Experimental results

compound, source, refractive index
"TlRh(SO4)2(H2O)12 (at 670.8 nm, alum)", measured, 1.546
"Ca3(PO4)2 (at 589 nm, β (whitlockite))", measured, 1.629
"NH4Br (at 589 nm, solid, cubic)", measured, 1.712
"CaSO4 (powder, anhydrite, pigment, single average value)", measured, 1.59
"TiO2 (P42/mnm, film, at 320 nm, rutile, epitaxial film)", measured, 4.14
"PCl5 (at 589 nm, tetragonal, along c)", measured, 1.708
"Al2SiO5 (at 589 nm, sillimanite, pale brown crystal, greatest principal value)", measured, 1.6837
"Cu3(CO3)2(OH)2 (at 589 nm, greatest principal value)", measured, 1.836
"Ag3AsS3 (at 671 nm, proustite, relative to air, along c)", measured, 2.7113
"NaBeCaSi2O6F (at 589 nm, leucophane, synthetic crystals, least principal value)", measured, 1.5695
"KClO4 (Pnma, at 589 nm, orthorhombic, least principal value)", measured, 1.4731
"Ca13Si10O28(OH)2F8(H2O)6 (R-3, at 589 nm, zeophyllite, in the basal plane)", measured, 1.565
"CaSiO3 (P-1, at 589 nm, pseudowollastonite, greatest principal value)", measured, 1.654
"AlO(OH) (at 589 nm, diaspore, natural, about 1.6% SiO2 and 1.4% Fe2O3, least principal value)", measured, 1.708
"AlPO4(H2O)2 (at 589 nm, metavariscite, greatest principal value)", measured, 1.582
"CaMg0.8Fe0.2(CO3)2 (at 589 nm, parankerite, along c)", measured, 1.513